Measured properties

compound	melting point (experimental) [°C]
CaAl2Si2O8 (anorthite)	1550
Rb (triple point, IPTS-68)	39
Fe (δ (bcc))	1540
CsCl2I	230
OsSi2	1640
Mg(NO3)2(H2O)6 (monoclinic)	89
Cd	315
CoCl2 (approximate)	725
BaFeF5	800
U	1120
VN (Fm-3m, rock salt)	2360
ClF (solid)	-157